Researchers measured MgTiO3 (geikielite, natural mineral, may contain a little Fe, specific gravity) and found that its density is 3.976 g/cm³. Researchers measured SiC (theoretical (full) density) and found that its density is 3.22 g/cm³. When Na9La(Ge2Se6)2 (monoclinic, calculated from X-ray cell) is measured, the density is 3.934 g/cm³. Researchers measured Ba2Zn2Fe12O22 (R-3m, Y-type hexaferrite) and found that its density is 5.46 g/cm³. Researchers measured Zn2Fe(PO4)2(H2O)4 (phosphophyllite, specific gravity) and found that its density is 3.08 g/cm³. When TlSb5S8 (Pc, directly measured density) is measured, the density is 5.07 g/cm³. Researchers measured FeS2 (pyrite, specific gravity of mineral) and found that its density is 5 g/cm³. When Na2B4O7(H2O)10 (borax, monoclinic) is measured, the density is 1.73 g/cm³. Researchers measured Sn (beta (white)) and found that its density is 7.3 g/cm³. When ZrB is measured, the density is 6.7 g/cm³. Researchers measured SiO2 (amorphous, film, pyrolytic oxide, deposited at 1000 C) and found that its density is 2.25 g/cm³. When K2S4O6 (Cc, monoclinic) is measured, the density is 2.296 g/cm³.